Reported measurements

By experiment, one obtains for Nb3Sn2V3 (Pm-3n, A15) a superconducting temperature of 7.4 K.
Measurements on V3Ga (Pm-3n, A15) yield a superconducting temperature of 16.5 K.
Measurements on GdMo6S8 yield a superconducting temperature of 1.5 K.
Measurements on Li0.07ZrNCl (powder, YOF type) yield a superconducting temperature of 15.2 K.
Measurements on NbN (Fm-3m, rocksalt, approximate, 9% vacancies on N sites) yield a superconducting temperature of 15 K.
By experiment, one obtains for SiV3 (highest measured value) a superconducting temperature of 16.9 K.
Measurements on V3Si (Pm-3n, A-15) yield a superconducting temperature of 16.6 K.
By experiment, one obtains for C0.1Si0.9V3 a superconducting temperature of 16.4 K.